By experiment, one obtains for La0.8Ba0.2Mn0.8Fe0.1Ti0.1O3 (polycrystal, perovskite, LaMnO3 type) a unit cell of a = 5.519 Å, b = 5.554 Å, c = 7.818 Å.
Measurements on Y2Co17 (rhombohedral) yield a unit cell of a = 8.344 Å, c = 12.19 Å.
Measurements on La0.952Mn0.952O3 (R-3c, rhombohedral perovskite, 300 K) yield a unit cell of a = 5.481 Å, c = 13.261 Å.
Measurements on Ge8Sb2Te11 (rhombohedral, hexagonal setting) yield a unit cell of a = 4.21 Å, c = 10.247 Å.